Experimental results

compound & method & defect level above the valence band [meV] \\
\hline
ZnS (acceptor, for Li) & experiment & 150 \\
GaAs (film, acceptor, from carrier freeze-out fit, for Mn) & experiment & 97 \\
GaP (acceptor on P site, ground state, for Si) & experiment & 204 \\
Si (acceptor, for In) & experiment & 153 \\
Si ((++/+), hole trap activation energy, for vacancy) & experiment & 130 \\
GaAs (acceptor, ground state 1S3/2, low temperature, epitaxial layers, for Cd) & experiment & 35 \\
Ge (acceptor, for Tl) & experiment & 13 \\
Ge (acceptor, ground-state ionization energy, for Ga) & experiment & 11 \\
Si (hole trap activation energy, for Sn-vacancy pair) & experiment & 70 \\
GaSb (double acceptor, shallower level, for native defect (Ga antisite or Ga vacancy-Ga antisite complex)) & experiment & 33 \\
CdTe (hole trap depth, nearest-neighbour associate, for Cd vacancy-Br(Te) associate) & experiment & 135 \\
GaN (acceptor, thermal ionization energy, p-type, for Mg) & experiment & 160 \\